LiGaO2 is known to have a bandgap of 5.6 eV. It takes 2.4 eV to lift an electron across the bandgap of AgSbO3 (ilmenite).